By experiment, one obtains for K6Sm4(SO4)9(H2O)8 (C2/c, at 591 nm, monoclinic, least principal value, 298 K) a refractive index of 1.547. By experiment, one obtains for Pb2(UO2)3(PO4)2(OH)4(H2O)5 (P21/m, at 589 nm, dumontite, least principal value) a refractive index of 1.85. Measurements on CdSe (P63mc, at 860 nm, wurtzite) yield a refractive index of 2.55. Measurements on SrHPO4 (at 589 nm, greatest principal value, 298 K) yield a refractive index of 1.625.